Measured properties

SiO2 (powder, industrial siliceous filler, purity above 99.6%) by measurement -> density 2650 kg/m³
Ni (150 K) by measurement -> density 8940 kg/m³
Kr (solid, 85 K) by measurement -> density 3000 kg/m³
Ni (typical approximate value) by measurement -> density 8900 kg/m³
TiO2 (I41/amd, anatase, theoretical density from unit cell) by measurement -> density 3895 kg/m³
Co (99.95% Co, 298 K) by measurement -> density 8850 kg/m³
Mo (Im-3m, bcc) by measurement -> density 10300 kg/m³
W by measurement -> density 19376 kg/m³
SiO2 (amorphous, gel-derived silica glass sintered at 1460 C) by measurement -> density 2200 kg/m³
As (rhombohedral) by measurement -> density 5780 kg/m³
La2(WO4)3 (C2/c) by measurement -> density 6570 kg/m³
HgO (orthorhombic, 277 K) by measurement -> density 11100 kg/m³
Ni (commercially pure nickel (Ni 200), 299 K) by measurement -> density 8902 kg/m³
CdTe (F-43m, sphalerite) by measurement -> density 5867 kg/m³
Cu (1200 K) by measurement -> density 8458 kg/m³
(Fe0.36Mg0.61Ca0.02)3Al2Si3O12 (Ia-3d, garnet) by measurement -> density 3730 kg/m³
UO2 (Fm-3m, fluorite) by measurement -> density 10960 kg/m³
Ho (298 K) by measurement -> density 8795 kg/m³
Sb (α, 293 K) by measurement -> density 6684 kg/m³
Al2O3 (whisker) by measurement -> density 3961 kg/m³
LiCoO2 (298 K) by measurement -> density 5010 kg/m³
Sr (Fm-3m, fcc, 293 K) by measurement -> density 2540 kg/m³
Mo (>99% purity) by measurement -> density 10220 kg/m³
CaCO3 (biological mineral) by measurement -> density 2700 kg/m³